Researchers measured RbCl (for Rb-Cl) and found that its bond length is 3.286 Å.

When ZnF2 (rutile type, the other two bonds of the octahedron, for Zn-F) is measured, the bond length is 2.019 Å.

Researchers measured Te (A8, for Te-Te, 298 K) and found that its bond length is 2.834 Å.

Researchers measured SiO2 (β-quartz, for Si-O) and found that its bond length is 1.61 Å.

When Co2SiO4 (Fd-3m, γ (spinel), average silicon-oxygen distance, for Si-O) is measured, the bond length is 1.654 Å.

Researchers measured Ag2H2P2O7 (Fddd, terminal P-O bond, for P-O) and found that its bond length is 1.49 Å.

When Rb2TeCl6 (for Te-Cl) is measured, the bond length is 2.538 Å.

When PdSb (P63/mmc, NiAs type, for Pd-Sb) is measured, the bond length is 2.738 Å.

When TbFeO3 (Pnma, powder, orthorhombic perovskite, Pbnm setting, shortest Fe-O, to O(1), for Fe-O) is measured, the bond length is 1.998 Å.

When Sr1.9Eu0.1Si5N8 (Pmn21, mean, Sr/Eu1 site, six N, for Sr-N) is measured, the bond length is 2.783 Å.

When BaWO4 (I41/a, scheelite, mean distance in tetrahedron, for W-O) is measured, the bond length is 1.781 Å.

When Ga (for Ga-Ga) is measured, the bond length is 2.465 Å.

Researchers measured In2Se3 (β (hR5), for In-Se, 523 K) and found that its bond length is 2.87 Å.

When K6MgO4 (P63mc, hexagonal, Mg-O(2) bond, for Mg-O) is measured, the bond length is 1.99 Å.

When ICl (P21/c, β, intramolecular, first of two inequivalent molecules, for I-Cl) is measured, the bond length is 2.35 Å.

When PdTl2Se2 (Pbam, orthorhombic, for Pd-Tl) is measured, the bond length is 2.92 Å.